Experiment gives Si (lattice (intrinsic) mobility) an electron mobility of 1350 cm²/(V s).
Experiment gives VO2 (metallic, rutile, metallic phase, single-band analysis, Hall, 353 K) an electron mobility of 0.35 cm²/(V s).
Experiments find that ZnO (film, 7.3e+20 carriers per cm³, Ga-doped, 7.3 at.% Ga, dc magnetron sputtered, 2 um thick, Hall) has an electron mobility of 28.7 cm²/(V s).
Experiment gives GaAs (film, n-type MBE, as grown, Nd 7.44e14 and Na 3.14e14 cm-3, Hall, 77 K) an electron mobility of 83400 cm²/(V s).
Experiments find that GaP (F-43m, film, zincblende, LPE-grown layer, maximum mobility, Hall, 298 K) has an electron mobility of 160 cm²/(V s).
Experiment gives GaAs (doping 1e17 cm-3, drift, 300 K) an electron mobility of 4000 cm²/(V s).
Experiments find that GaN (P63mc, 1e+17 carriers per cm³, wurtzite, approximate, doping about 1e17 cm-3, 300 K) has an electron mobility of 600 cm²/(V s).
Experiment gives FeSi2 (β, grown by chemical vapour transport, 32 K) an electron mobility of 48 cm²/(V s).
Experiments find that Ce3Te4 (298 K) has an electron mobility of 4.2 cm²/(V s).
Experiment gives GaAs (n-type, nonuniform Sn-diffused surface layer, 2.4e13 cm-2 sheet carriers, ramped to 900 C, Hall) an electron mobility of 2098 cm²/(V s).
Experiments find that GaN (P63mc, wurtzite, n-type, Hall, 298 K) has an electron mobility of 220 cm²/(V s).
Experiment gives AlAs (F-43m, zincblende, 298 K) an electron mobility of 400 cm²/(V s).
Experiments find that SnO2 (approximate value) has an electron mobility of 200 cm²/(V s).
Experiments find that ZnTe has an electron mobility of 350 cm²/(V s).
Experiments find that CdS (guide value for pure material, 298 K) has an electron mobility of 210 cm²/(V s).
Experiments find that Au (high-purity metal) has an electron mobility of 31 cm²/(V s).
Experiments find that AlSb (F-43m, zincblende, 300 K) has an electron mobility of 200 cm²/(V s).
Experiments find that CuInS2 (I-42d, chalcopyrite) has an electron mobility of 200 cm²/(V s).
Experiment gives GaSb (film, Te-doped, n-type, mid-10^16 cm-3 electrons, highest among samples, 77 K) an electron mobility of 6000 cm²/(V s).
Experiments find that Bi2Te3 (rhombohedral) has an electron mobility of 1200 cm²/(V s).
Experiments find that HgIn2Te4 (3e+15 carriers per cm³, n-type) has an electron mobility of 200 cm²/(V s).
Experiment gives ZnO (film, 3.4e+16 carriers per cm³, undoped, sputtered on c-sapphire at 700 °C, Hall) an electron mobility of 4 cm²/(V s).
Experiment gives Al0.21Ga0.79As (film, 1e+16 carriers per cm³, Si-doped, MBE-grown, Hall, 298 K) an electron mobility of 3010 cm²/(V s).
Experiments find that CuInS2 (film, as-grown, three-source evaporation) has an electron mobility of 21.84 cm²/(V s).